Values from experiment

| compound | reflectance [%], experimental |
|---|---|
| SiO2 (at 589 nm, tridymite) | 3.6 |